compound, source, hyperfine field [kOe]
"Fe2O3 (R-3c, powder, α, annealed at 923 K, for Fe, 298 K)", experimental, 515
"GdFe2 (Fd-3m, polycrystal, MgCu2 type, Fe site 2, complex easy direction, for Fe, 80 K)", experimental, 224
"FeTiNdO5 (4h site, for Fe, 0 K)", experimental, 444
"Y3Fe5O12 (amorphous, average over sites; twin-roller quenched, for Fe, 4.2 K)", experimental, 452
"Cd0.5Ni0.5Fe2O4 (Fd-3m, ceramic, spinel, tetrahedral A site, for Fe, 79 K)", experimental, 483
"Li0.5Fe2.5O4 (Fe3+, disordered, for Fe, 298 K)", experimental, 510
"Y2.9Ce0.1Fe5O12 (Ia-3d, powder, garnet, octahedral 16a site, for Fe, 298 K)", experimental, 491
"Ni (at dilute implanted 175Lu impurity in the host, for Lu, 300 K)", experimental, 122